Laboratory data

ZnO (P63mc, wurtzite, average computed from measured stiffnesses) | measured | bulk modulus 144 GPa
B13N2 (300 K) | measured | bulk modulus 200 GPa
Nb (low-temperature limit) | measured | bulk modulus 173.03 GPa
GaP (F-43m, zincblende, 300 K) | measured | bulk modulus 90 GPa
MgGeO3 (ilmenite) | measured | bulk modulus 187 GPa
GaSb (crystalline) | measured | bulk modulus 55 GPa
Ge (from single-crystal stiffnesses, 373 K) | measured | bulk modulus 74.6 GPa
C (diamond) | measured | bulk modulus 456 GPa